Values from experiment

## V (Im-3m, bcc, for V-V, 298 K)
Experimental results
bond length: 2.62 Å

## GaAs (F-43m, zincblende, for Ga-As)
Experimental results
bond length: 2.45 Å

## TiN0.61 (I41/amd, filled ThSi2 type, for Ti-N)
Experimental results
bond length: 1.99 Å

## Ni (amorphous, film, first peak of W(r), for Ni-Ni, 77 K)
Experimental results
bond length: 2.5 Å

## Se (amorphous, glassy, for Se-Se)
Experimental results
bond length: 2.3 Å

## CuI (P63mc, wurtzite, average over the four bonds, for Cu-I)
Experimental results
bond length: 2.65 Å

## Zn2P2O7 (C2/c, α, shortest P-O distance, terminal oxygen, P(1) site, for P-O)
Experimental results
bond length: 1.489 Å

## Mg2SiO4 (Pnma, forsterite, Mg(2)-O(2), one bond, for Mg-O)
Experimental results
bond length: 2.06 Å

## NaV2(PO4)3 (R-3c, NASICON, rhombohedral, three shorter bonds of distorted VO6, for V-O)
Experimental results
bond length: 1.86 Å

## Al2SiO5 (Pnma, sillimanite, octahedral Al, for Al-O)
Experimental results
bond length: 1.91 Å

## YPd3S4 (Pm-3n, powder, NaPt3O4 type, for Pd-S)
Experimental results
bond length: 2.3458 Å

## Co2SiO4 (β (modified spinel), average silicon-oxygen distance, for Si-O)
Experimental results
bond length: 1.642 Å

## Fe2SiO4 (fayalite (olivine), average over six-coordinate M1 site, for Fe-O)
Experimental results
bond length: 2.16 Å

## SrBiO3 (shortest bond, smaller BiO6 site, for Bi-O)
Experimental results
bond length: 2.123 Å

## Pb(UO2)(SiO4)(H2O) (kasolite, shortest bond, in uranyl group, for U-O)
Experimental results
bond length: 1.71 Å

## N2H6F2 (solid, for N-H)
Experimental results
bond length: 1.05 Å

## NaAlSi3O8 (high albite, mean over T1O tetrahedron, disordered Si/Al, for (Si,Al)-O)
Experimental results
bond length: 1.65 Å

## Rb5I(I3)(BiI6)(H2O)2 (average bond in BiI6 octahedron, for Bi-I)
Experimental results
bond length: 3.073 Å

## In2Mo15Se19 (R-3c, In2Mo15Se19 type, shortest Mo-Mo, within Mo3 triangle of Mo9 cluster, for Mo-Mo)
Experimental results
bond length: 2.674 Å

## PbS (Fm-3m, rock-salt, for Pb-S)
Experimental results
bond length: 2.968 Å

## CaCl2 (rutile type, the four equal bonds of the octahedron, for Ca-Cl)
Experimental results
bond length: 2.74 Å

## SiO2 (α-tridymite, average Si-O distance, for Si-O)
Experimental results
bond length: 1.59 Å

## BeSe (for Be-Se)
Experimental results
bond length: 2.2 Å

## CsMn4Cl9 (I41/a, mean of MnCl6 octahedron, for Mn-Cl)
Experimental results
bond length: 2.54 Å